Measured properties

compound	elastic constant C12 (experimental) [GPa]
Al	55
Au (300 K)	163.1
Mg1.826Fe0.162SiO4 (olivine, 298 K)	71.5
Ag0.94Pd0.06	95.8
NaCl (cubic, 298 K)	12.9
KCl (Fm-3m, NaCl structure, adiabatic, 4.2 K)	5.4
Pb(Mg0.3333Nb0.6667)0.67Ti0.33O3 (constant electric field, poled)	103
Pr (P63/mmc, α, double close-packed hexagonal, 300 K)	22.95
LiCl	23.8
CaF2	44.01
Pd (293 K)	177.1
Th (Fm-3m, α, fcc, 300 K)	50.88
Ni (adiabatic, 293 K)	156.1
CaMoO4 (tetragonal)	66
Pb3MgNb2O9 (298 K)	59
Pb (adiabatic, 298 K)	42.3
Hf (P63/mmc, hcp, 298 K)	77.2
Al2SiO5 (sillimanite)	94.7
SiO2 (quartz)	6.87
MgO	93
W (Im-3m, bcc, 298 K)	204.6
LaF3 (trigonal, 298 K)	88
NH4Br (cubic)	9.1
KBr (Fm-3m, rock salt)	5.4
Pd (298 K)	176.1
ZnS (cubic)	64.6
KAlSi3O8 (feldspar (microcline), monoclinic setting, 298 K)	43.8
TiAl (γ)	75
KBr (Fm-3m, NaCl type, 298 K)	5.8
Fe (Im-3m, α (bcc))	135.7
TlBr (cubic, 90 K)	17.66
Dy (P63/mmc, α, hcp, adiabatic, 298 K)	26.16